Values from experiment

Task: give the experimental result for Pd (273 to 573 K).
Answer: linear thermal expansion coefficient 11.5 10⁻⁶/K